Experimental results

| formula | size of the valence band offset [eV], measured |
|---|---|
| ZnSe (no intralayer, with Ge) | 1.44 |
| GaP (Si overlayer on f substrate, with Si, Si's edge is higher) | 0.95 |
| Ge (with Si) | 0.21 |
| Si3N4 ((0001) face, type II alignment, GaN (0001) surface, with GaN, Si3N4's edge is higher) | 0.4 |
| SiO2 (amorphous, film, with Si) | 4.6 |
| GaAs ((111) face, GaAs 2x2 starting surface, with Ge) | 0.5 |
| InAs (with GaSb, GaSb's edge is higher) | 0.47 |
| Ga0.47In0.53As (with Al0.48In0.52As) | 0.13 |
| GaAs ((100) face, GaAs c(2x8) starting surface, Ge grown in As4, with Ge) | 0.47 |
| CuGaSe2 (with ZnSe) | 0.6 |
| ZnSe (with Ge, Ge's edge is higher) | 1.29 |
| LaScO3 (amorphous, film, with Si, Si's edge is higher) | 2.5 |
| SrTiO3 (film, depends on oxygen content, with Si, Si's edge is higher) | 2.38 |
| HfO2 (PEALD HfO2, with GaN, GaN's edge is higher) | 1.5 |
| CuInSe2 (chalcopyrite, with CdS) | 1.06 |
| HgTe (with ZnTe) | 0.25 |
| GaAs ((100) face, GaAs on InAs(100), with InAs) | 0.17 |
| In0.52Al0.48As (lattice-matched, type II, with InP, In0.52Al0.48As's edge is higher) | 0.155 |
| GaAs (with InAs) | 0.17 |
| InP (with Ga0.47In0.53As) | 0.37 |
| Si (approximate, amorphous gate oxide on Si, with SiO2, Si's edge is higher) | 4.9 |
| CdTe ((001) face, average, CdTe(001) on GaAs(001), with GaAs) | 0.08 |
| InP ((110) face, amorphous Si on InP(110), staggered gaps, with Si, Si's edge is higher) | 0.57 |
| ZnSe (no intralayer, with Ge) | 1.4 |
| AlSb (superlattice, with GaSb, GaSb's edge is higher) | 0.4 |
| ZnS ((111) face, with SiO2, ZnS's edge is higher) | 2.8 |
| ZnSe (Se-rich interface, with BeTe) | 0.46 |
| AlN (film, AlN/GaN growth order, on SiC or Al2O3, with GaN, GaN's edge is higher) | 0.57 |
| ZnSe ((001) face, Se-rich interface, with AlAs) | 0.2 |
| CuGaSe2 (amorphous Ge on fractured CuGaSe2, with Ge, Ge's edge is higher) | 0.62 |
| GaN (P63mc, wurtzite, with AlN, 300 K) | 0.7 |
| SiC (amorphous, film, both layers hydrogenated amorphous, stoichiometric SiC, approximate, with Si) | 0.6 |